{"formula": "MgO (Fm-3m, periclase, adiabatic, 298 K)", "source": "experimental", "elastic constant C11 [GPa]": 294}
{"formula": "K (195 K)", "source": "experimental", "elastic constant C11 [GPa]": 3.89}
{"formula": "Sn (white, 288 K)", "source": "experimental", "elastic constant C11 [GPa]": 75.29}
{"formula": "Mg1.82Fe0.18SiO4 (Fd-3m, ringwoodite, nominally dry)", "source": "experimental", "elastic constant C11 [GPa]": 329}
{"formula": "Be3Al2Si6O18 (hexagonal, 298 K)", "source": "experimental", "elastic constant C11 [GPa]": 308.5}
{"formula": "Na0.76Ca0.24Al1.24Si2.76O8 (plagioclase, natural An24, finely twinned, treated as monoclinic, X=a Y=b Z=c*)", "source": "experimental", "elastic constant C11 [GPa]": 81.8}
{"formula": "Cs (Im-3m, bcc, 298 K)", "source": "experimental", "elastic constant C11 [GPa]": 2.5}
{"formula": "MgO (300 K)", "source": "experimental", "elastic constant C11 [GPa]": 289.3}
{"formula": "Zn", "source": "experimental", "elastic constant C11 [GPa]": 159}
{"formula": "Y3Fe5O12 (adiabatic, 298 K)", "source": "experimental", "elastic constant C11 [GPa]": 269}
{"formula": "InP (F-43m, zincblende, 300 K)", "source": "experimental", "elastic constant C11 [GPa]": 101.1}
{"formula": "Cr (Im-3m, bcc, adiabatic, 298 K)", "source": "experimental", "elastic constant C11 [GPa]": 350}
{"formula": "SrO", "source": "experimental", "elastic constant C11 [GPa]": 173}
{"formula": "Ag0.984Al0.016 (294 K)", "source": "experimental", "elastic constant C11 [GPa]": 128.07}
{"formula": "SiO2 (amorphous, vitreous silica, Dynasil 1000 vitreous silica)", "source": "experimental", "elastic constant C11 [GPa]": 77.5}
{"formula": "Mg2Si (adiabatic, 298 K)", "source": "experimental", "elastic constant C11 [GPa]": 121}